By experiment, one obtains for Mn(OH)2 (at 589 nm, pyrochroite) a refractive index of 1.7.

By experiment, one obtains for (NH4)3H(SO4)2 (at 589 nm, letovicite, artificial crystals, greatest principal value) a refractive index of 1.526.